{"formula": "PdBe12", "source": "measured", "density [g/cm³]": 3.18}
{"formula": "CoCl2 (298 K)", "source": "measured", "density [g/cm³]": 3.35}
{"formula": "CaSO4 (anhydrite, natural mineral, 0.7 wt% SrO)", "source": "measured", "density [g/cm³]": 2.97}
{"formula": "Sr1.51Ba0.26Ca0.19Na0.09K0.04Al4.12Fe0.02Si11.89O32(H2O)10.07 (P21/m, brewsterite)", "source": "measured", "density [g/cm³]": 2.32}
{"formula": "K2MnF6 (Fm-3m, cubic, K2PtCl6 type)", "source": "measured", "density [g/cm³]": 2.891}
{"formula": "NH4IO4", "source": "measured", "density [g/cm³]": 3.06}
{"formula": "GaAs (zincblende, 300 K)", "source": "measured", "density [g/cm³]": 5.3}
{"formula": "CaZn(AsO4)(OH) (austinite)", "source": "measured", "density [g/cm³]": 4.13}
{"formula": "SnO2 (cassiterite)", "source": "measured", "density [g/cm³]": 6.997}
{"formula": "K2Fe(SO4)2(H2O)4 (C2/m, mereiterite, from X-ray cell)", "source": "measured", "density [g/cm³]": 2.358}
{"formula": "PtFe (equiatomic permanent-magnet alloy)", "source": "measured", "density [g/cm³]": 15.5}
{"formula": "BaGd2S4 (Pnma, CaFe2O4 type)", "source": "measured", "density [g/cm³]": 5.19}
{"formula": "Pt (Fm-3m, fcc, calculated from the unit cell, 273 K)", "source": "measured", "density [g/cm³]": 21.46}
{"formula": "NiAsSe (Pa-3, jolliffeite)", "source": "measured", "density [g/cm³]": 7.1}
{"formula": "Sc2Be17", "source": "measured", "density [g/cm³]": 2.146}
{"formula": "BPO4 (quartz type)", "source": "measured", "density [g/cm³]": 3.069}
{"formula": "BaCO3 (Pnma, witherite, aragonite type, specific gravity)", "source": "measured", "density [g/cm³]": 4.3}
{"formula": "CaAl2O4 (monoclinic, 298 K)", "source": "measured", "density [g/cm³]": 2.981}
{"formula": "Ba3Mn6Se(GeSe4)4(H2O)30 (rhombohedral, from X-ray cell, 203 K)", "source": "measured", "density [g/cm³]": 3.188}
{"formula": "(NH4)6Mn3B6P9O36(OH)3(H2O)4 (monoclinic, calculated from X-ray cell)", "source": "measured", "density [g/cm³]": 2.089}
{"formula": "ZrO2", "source": "measured", "density [g/cm³]": 5.813}
{"formula": "FeWO4 (ferberite, monoclinic)", "source": "measured", "density [g/cm³]": 7.52}
{"formula": "Cu (polycrystal, specific gravity, deoxidised copper, 298 K)", "source": "measured", "density [g/cm³]": 8.9}
{"formula": "Ge3.25Sn1.10Sb1.10Te6 (trigonal)", "source": "measured", "density [g/cm³]": 6.32}